Experiment gives Pt (298 K) a heat capacity of 26.57 J/(mol K). Experiment gives MgAl2O4 (spinel) a heat capacity of 113 J/(mol K). Experiments find that SiO2 (P42/mnm, stishovite) has a heat capacity of 42.3 J/(mol K). Experiment gives AgCl (cerargyrite, 298 K) a heat capacity of 50.79 J/(mol K). Experiments find that Ca (298.15 K) has a heat capacity of 25.31 J/(mol K). Experiments find that K (Im-3m, bcc) has a heat capacity of 28.3 J/(mol K). Experiment gives Se (298 K) a heat capacity of 25.1 J/(mol K). Experiment gives ZnCO3 (R-3c, smithsonite, 298 K) a heat capacity of 80.52 J/(mol K). Experiment gives BeF2 (quartz, 298 K) a heat capacity of 51.84 J/(mol K). Experiment gives NaF (298 K) a heat capacity of 45.79 J/(mol K). Experiments find that TlBr (Pm-3m, B2, 298.15 K) has a heat capacity of 50.5 J/(mol K). Experiment gives Ba2Si3O8 (296.29 K) a heat capacity of 223.7 J/(mol K). Experiment gives CoS (298.15 K) a heat capacity of 47.7 J/(mol K). Experiment gives Sn (grey, 298 K) a heat capacity of 24.49 J/(mol K). Experiments find that W (bcc) has a heat capacity of 25.7 J/(mol K). Experiments find that Al (average value for solid) has a heat capacity of 24.3 J/(mol K). Experiments find that Bi (historical 1819 measurement) has a heat capacity of 25.2 J/(mol K). Experiment gives PuP (Fm-3m, NaCl type, 298 K) a heat capacity of 62.13 J/(mol K). Experiment gives Mo (mean over range, 273 to 373 K) a heat capacity of 24.1 J/(mol K). Experiment gives Zn2SiO4 (R-3, willemite, 298 K) a heat capacity of 123.3 J/(mol K). Experiment gives BaCO3 a heat capacity of 91.14 J/(mol K). Experiments find that Al4C3 (298.15 K) has a heat capacity of 116.08 J/(mol K). Experiments find that B2O3 (previously fused, 289 to 371 K) has a heat capacity of 69.15 J/(mol K). Experiments find that Cu (fcc, 293 K) has a heat capacity of 24.4 J/(mol K). Experiment gives CaSO4(H2O)0.5 (α-hemihydrate, 294.6 K) a heat capacity of 118.9 J/(mol K). Experiments find that MgO (293 K) has a heat capacity of 38 J/(mol K). Experiment gives S (orthorhombic α, 298 K) a heat capacity of 22.6 J/(mol K). Experiments find that CrN (298 K) has a heat capacity of 51.4 J/(mol K). Experiments find that PbBr2 (298 K) has a heat capacity of 80.54 J/(mol K). Experiment gives MgO (Fm-3m, periclase, 298 K) a heat capacity of 37.15 J/(mol K). Experiment gives Cu5FeS4 (bornite, 298 K) a heat capacity of 242.9 J/(mol K). Experiment gives ZrW2O8 (P213, α, 298.15 K) a heat capacity of 207.01 J/(mol K).